Experimental results

Li (for Zn, 330 to 450 K) | measured | activation energy of diffusion 54.5 kJ/mol
InSb (for Ag, 700 to 800 K) | measured | activation energy of diffusion 24.2 kJ/mol
Cu (for Cu) | measured | activation energy of diffusion 199 kJ/mol
Fe (α, for Be, 1073 to 1773 K) | measured | activation energy of diffusion 228 kJ/mol